Reported measurements

In the laboratory, SiC (P63mc, film, 2e+17 carriers per cm³, 6H, n-type epitaxial layer, As-doped, 77 K) shows an electron mobility of 41 cm²/(V s).